{"formula": "B4C (rhombohedral)", "source": "lab-measured", "heat capacity [J/(mol K)]": 51}